compound	elastic constant C33 (experimental) [GPa]
ScAlO3 (orthorhombic perovskite, orthorhombic axes, Pbnm setting)	395
Fe2SiO4 (fayalite (olivine), adiabatic, recommended values, 298 K)	232
Ba(NO2)2(H2O) (constant electric field)	29.9
ZnO (P63mc, wurtzite, 298 K)	209.5
Fe2SiO4 (550 K)	227.5
LiNbO3 (constant electric field)	240.1
CdS (300 K)	93.7
C4KH0.8 (graphite intercalation compound)	34
H2O (hexagonal ice)	14.28
Tl (P63/mmc, α-Tl, hcp)	54.9
Co (hexagonal, 298 K)	357.4
CdGeAs2 (I-42d, chalcopyrite, 290 K)	83.4
NaNO3 (nitratine, 298 K)	34.9
HIO3 (α, constant electric field)	42.9
ZnO (film, along c)	208
HgS (300 K)	48.6
CdS (P63mc, wurtzite)	93.7
Al0.97Sc0.03N (film, c-textured film)	346
Mg (hcp)	61.5
LiTaO3 (trigonal, constant electric field)	275
H2O (ice, hexagonal, 257 K)	14.9
U (α-U)	267
LiNbO3 (constant field)	234.18
Cd (adiabatic, 298 K)	51.2